Reported measurements

Measurements on ErTiO3 (along b) yield a Curie-Weiss temperature of -41.1 K. By experiment, one obtains for ZrZn2 (Fd-3m, cubic) a Curie-Weiss temperature of 33 K.